Values from experiment

Researchers measured SiO2 (amorphous, film, LPCVD from SiH4 + O2 at 450 C, undensified) and found that its refractive index is 1.4. Researchers measured Pb5(AsO4)3Cl (at 589 nm, mimetite) and found that its refractive index is 2.1. Researchers measured V (at 632.8 nm) and found that its refractive index is 3.5. When BeAl2O4 (at 589 nm, chrysoberyl, natural alexandrite, Burma, greatest principal value) is measured, the refractive index is 1.8. Researchers measured GaAs (film, at 900 nm, epitaxial single crystal) and found that its refractive index is 3.6. Researchers measured Ti(SO4)2(H2O)4 (at 589 nm, middle principal value) and found that its refractive index is 1.7. Researchers measured Ba2NaNb5O15 (at 532.1 nm, point group mm2, greatest principal value) and found that its refractive index is 2.4. When CdTe (near band gap, long-wavelength side, 300 K) is measured, the refractive index is 2.8.